compound, source, formation enthalpy [kJ/mol]
"Mn3O4 (tetragonal, 298 K)", experimental, -1380
"Mg2SiO4 (β, assessed from calorimetry and phase equilibria, 298 K)", experimental, -2140
Na2O (298 K), experimental, -420
PbMoO4 (tetragonal), experimental, -1050